Researchers measured SnTe (Fm-3m, β, rock-salt, to orthorhombic γ-SnTe, approximate) and found that its transition pressure is 2 GPa.